| Compound | Eg (eV) |
|---|---|
| Pb2As2S5 | 1.64 |
| FeAs2 | 0.2 |
| Mg3As2 | 2.6 |
| As2S3 | 2.5 |